Q: What refractive index has been measured for Ge (at 81633 nm)?
A: 4.